Experimental results

| compound | heat capacity [J/(mol K)], experimental |
|---|---|
| UO2 | 65.7 |
| Mn (298 K) | 26.34 |
| HfC (298 K) | 37.5 |
| Cu (average value) | 24.7 |
| Al6Si2O13 (mullite) | 326 |
| CsBr (Pm-3m, bcc, 298 K) | 52.9 |
| FeCo2O4 (298.16 K) | 143.4 |
| Tl2O3 (298.15 K) | 105.4 |
| C (diamond, 298.15 K) | 6.12 |
| Ag (purest grade, 293 K) | 25.2 |
| CaTiO3 (perovskite, 298 K) | 97.709 |
| BaF2 | 72 |